Laboratory data

## Zr (enthalpy of atomization at room temperature, 298 K)
Measured results
cohesive energy: 605 kJ/mol

## Np (atomisation enthalpy at 298 K, 298 K)
Measured results
cohesive energy: 465 kJ/mol

## K (energy of vaporisation to atoms, 0 K)
Measured results
cohesive energy: 90.92 kJ/mol

## Mo (sublimation enthalpy to atoms)
Measured results
cohesive energy: 659 kJ/mol

## Tc (sublimation enthalpy to atoms)
Measured results
cohesive energy: 678 kJ/mol

## Po (standard enthalpy of atomization at 298 K, 298 K)
Measured results
cohesive energy: 144 kJ/mol

## Pb (extrapolated to the melting point)
Measured results
cohesive energy: 193 kJ/mol

## Os (P63/mmc, hcp)
Measured results
cohesive energy: 782.93 kJ/mol